By experiment, one obtains for Y2(SO4)3(H2O)8 (directly measured density) a density of 2.5 g/cm³.
Measurements on MgSO4 yield a density of 2.96 g/cm³.
By experiment, one obtains for CsCdTbTe3 (orthorhombic, X-ray density) a density of 5.883 g/cm³.
By experiment, one obtains for BS2 a density of 1.96 g/cm³.